- (NH4)2HPO4 (mean over range, 82 to 290 K): volume thermal expansion coefficient (lab-measured) 160 10⁻⁶/K